Sn20.5As22I8 (Pm-3n, clathrate type-I, 300 K) | lab-measured | thermal conductivity 0.5 W/(m K)
Ga | lab-measured | thermal conductivity 33 W/(m K)
Eu (300 K) | lab-measured | thermal conductivity 14 W/(m K)
CoSb3 (skutterudite, 298 K) | lab-measured | thermal conductivity 8.7 W/(m K)
Pt (bulk, 298 K) | lab-measured | thermal conductivity 69 W/(m K)
SiO2 (quartz, in the basal plane, 15 K) | lab-measured | thermal conductivity 670 W/(m K)
Al2O3 (corundum) | lab-measured | thermal conductivity 30 W/(m K)
Fe (Fm-3m, γ, 1400 K) | lab-measured | thermal conductivity 31 W/(m K)